Reported measurements

Q: What activation energy of diffusion has been measured for Co0.9Fe0.1 (fcc, interdiffusion, for Co-Fe, 1273 to 1673 K)?
A: 219 kJ/mol.

Task: give the experimental result for Fe40Ni40B20 (amorphous, cathodic charging at 100 A/m2, for H).
Answer: activation energy of diffusion 42.6 kJ/mol

Q: What activation energy of diffusion has been measured for MgO (for O, 1580 to 1820 K)?
A: 370 kJ/mol.

Q: What activation energy of diffusion has been measured for La (for Au, 980 to 1070 K)?
A: 75.8 kJ/mol.

Task: give the experimental result for Fe (α, for Fe).
Answer: activation energy of diffusion 239.5 kJ/mol

Q: What activation energy of diffusion has been measured for Au (for H, 280 to 330 K)?
A: 29.6 kJ/mol.

Task: give the experimental result for Fe (γ, for N, 1173 to 1623 K).
Answer: activation energy of diffusion 169 kJ/mol

Q: What activation energy of diffusion has been measured for Zn (self-diffusion, for Zn)?
A: 91.7 kJ/mol.

Task: give the experimental result for Ge (intrinsic, for Ge, 822 to 1164 K).
Answer: activation energy of diffusion 303 kJ/mol

Task: give the experimental result for Ag (fcc, lattice self-diffusion, for Ag).
Answer: activation energy of diffusion 170 kJ/mol

Task: give the experimental result for Fe0.967Cr0.033 (for Fe, 953 to 1093 K).
Answer: activation energy of diffusion 251.6 kJ/mol

Task: give the experimental result for Al (polycrystal, for Al, 573 to 923 K).
Answer: activation energy of diffusion 144.4 kJ/mol